As measured, Na2B4O7(H2O)5 (at 589 nm) is found to have a refractive index of 1.5.
As measured, CoSi2 (Fm-3m, film, at 590 nm, fluorite, epitaxial MBE film) is found to have a refractive index of 3.
ZrO2 (cubic, gemstone cubic zirconia) was studied experimentally, and its refractive index equals 2.1.
PbNb4O11 (at 457.9 nm, least principal value) was studied experimentally, and its refractive index equals 2.5.
As measured, SiO2 (amorphous, at 589.3 nm, gel-derived silica glass sintered at 1460 C) is found to have a refractive index of 1.5.
MnCO3 (R-3c, at 589 nm, rhodochrosite, typical natural crystal, varies with composition, in the basal plane) was studied experimentally, and its refractive index equals 1.8.
As measured, Al (at 400 nm, 298 K) is found to have a refractive index of 0.47.
As measured, Mn7(VO4)2(OH)8 (at 589 nm, greatest principal value) is found to have a refractive index of 1.8.
KNO3 (least principal value) was studied experimentally, and its refractive index equals 1.3.
CdS (at 589 nm, uniaxial, along c) was studied experimentally, and its refractive index equals 2.5.
SrF2 (at 589 nm, cubic) was studied experimentally, and its refractive index equals 1.4.
As measured, Ca3Si(OH)6(SO4)(CO3)(H2O)12 (at 589 nm, thaumasite) is found to have a refractive index of 1.5.